## SrTiO3 (sample-dependent)
Measured results
superconducting temperature: 0.43 K

## TaS2 (2H, surface layer on bulk 1T-TaS2 formed by vacuum annealing, enhanced over bulk 2H)
Measured results
superconducting temperature: 2.1 K